Values from experiment

- NiWO4 (tensor component 11, 5-500 kHz, along a, 298 K): static permittivity (measured) 17.4
- SiO2 (α-quartz, along a): static permittivity (measured) 4.52
- Pb0.85Ca0.15ZrO3 (ceramic, orthorhombic perovskite, approximate): static permittivity (measured) 79
- BaTiO3 (ceramic, at 1 kHz, thin sheet, 298 K): static permittivity (measured) 1720
- HfO2 (film, approximate, gate dielectric layer): static permittivity (measured) 20
- Al2O3 (film, anodic oxide in electrolytic capacitor): static permittivity (measured) 8.5
- SiO2 (amorphous, fused silica fiber, 99.95 wt% SiO2): static permittivity (measured) 3.8
- SrLa4Ti4O15 (ceramic, microwave frequency): static permittivity (measured) 43.7
- BaF2: static permittivity (measured) 7.2
- CaSnO3 (ceramic, at 1 MHz, capacitor ceramic with this main component, 293 K): static permittivity (measured) 16
- ZrTiO4 (ceramic, at microwave frequencies): static permittivity (measured) 42
- Ca0.7La0.15Nd0.15Ti0.7Ga0.15Al0.15O3 (ceramic, at microwave frequency): static permittivity (measured) 45